Values from experiment

| formula | reflectance [%], measured |
|---|---|
| Ag (at 395 nm) | 87 |
| Ag2Te (P21/c, at 580 nm, hessite, R2 polarisation) | 42 |
| Si (amorphous, at 10600 nm, typical value, 298 K) | 32 |
| TlCl (at 52000 nm, residual-ray band) | 8.1 |
| As2S3 (P21/c, at 640 nm, orpiment, R2, higher polarised reflectance) | 25.4 |
| NaCrS2 (R-3m, at 640 nm, caswellsilverite, R1 of anisotropic grain, polarised light) | 30.7 |
| Ge (bulk sample, wavelengths above 2 um) | 35 |
| Os (polycrystal, at 2480 nm) | 91.3 |
| Zr (at 1500 nm, electron-beam melted, polished, rms roughness 0.19 um, 298 K) | 64.4 |
| Rh (film, at 800 nm, freshly evaporated mirror coating) | 83.1 |
| Cu3SbSe4 (I-42m, at 400 nm, permingeatite, R1, polished section of natural mineral) | 30.6 |
| Ti (polycrystal, at 539.1 nm) | 49.5 |
| Au (yellow light) | 85.1 |
| Mn (at 680 nm, vacuum-distilled Mn) | 63.5 |
| W (at 2000 nm, polished, near-normal incidence (10 deg), in vacuum, 1380 K) | 83.3 |
| Bi (at 470 nm) | 62.4 |
| UO2 (Fm-3m, at 600 nm, uraninite) | 16 |
| Ag (film, at 301 nm) | 16.3 |
| CuGaS2 (gallite, rounded value) | 22 |
| PbSe (at 1240 nm) | 44 |
| Fe (at 548 nm) | 50 |
| NiAs (at 546 nm, niccolite, approximate, in air, minimum over crystal orientations) | 47 |
| Al (at 250 nm, 99.996% purity) | 85 |
| Fe (at 1030 nm) | 64.1 |
| Pt (film, at 2000 nm) | 75 |
| MoS2 (at 400 nm, molybdenite, R1, lower of two polarisations) | 21 |
| CoSbS (Pbca, at 640 nm, paracostibite, R2, natural mineral) | 49.9 |
| Pb (at 350 nm) | 42 |
| Pd14Ag2Te9 (I4/m, at 589 nm, lukkulaisvaaraite, R2, higher of two polarisations) | 61 |
| Pb14As6S23 (P21/m, at 700 nm, jordanite, R2, higher polarised reflectance) | 37.9 |
| Pt (at 650 nm, electrolytic, polished) | 66.5 |
| BaTiO3 (polycrystal, at 8e+06 nm) | 82.9 |